{"formula": "La0.667Ca0.333MnO3 (film, perovskite, approximate, thin films)", "source": "measured", "Curie temperature [K]": 270}
{"formula": "La0.7Ca0.3MnO3 (film, epitaxial, pulsed laser deposited)", "source": "measured", "Curie temperature [K]": 250}